Experimental results

formula	Néel temperature (measured) [K]
MnBi2Te4 (R-3m)	25
LuCrO3 (perovskite)	112
CrBO3	15
CoO (Fm-3m, rocksalt, bulk, approximate)	291
Nd (P63/mmc, dhcp, hexagonal sites; cubic sites order at 7.5 K)	19
FeCl2(H2O)2	23
ErFe7.8Mn4.2 (I4/mmm, ThMn12 type, Mn-Mn order, coexists with ferromagnetic order, in 50 Oe)	169
BaCoF4 (BaMnF4 type, approximate)	70